When AlN (ceramic, substrate material) is measured, the Poisson's ratio is 0.24. When Al2O3 (ceramic, 99.9% Al2O3, translucent) is measured, the Poisson's ratio is 0.22.